Experimental results

## W (Pm-3n, β-W (A15), metastable phase stabilised by small amounts of oxygen)
Measured results
resistivity: 200 μΩ cm

## Cu (polycrystal, International annealed copper standard, 293 K)
Measured results
resistivity: 1.7241 μΩ cm

## NbSi2 (film, depends strongly on preparation)
Measured results
resistivity: 50 μΩ cm

## Gd (α (hcp), 298 K)
Measured results
resistivity: 131 μΩ cm